Reported measurements

formula	heat capacity (experimental) [J/(mol K)]
LiOH (298 K)	50
Cu2O (290 to 373 K)	68.61
ZnS (295 K)	49
CaF2 (298 K)	67
USb (read from small graph, uncharacterised sample, 298.15 K)	75
BaO2 (298.15 K)	67.3
Cd3As2 (300 K)	125.5
Sn (I41/amd, β, 300 K)	27.1
Ni (294 to 372 K)	26.62
FeAl2O4 (298 K)	123.48
MgF2 (P42/mnm, sellaite, 298 K)	62.7
SiO2 (quartz, 298 K)	44.45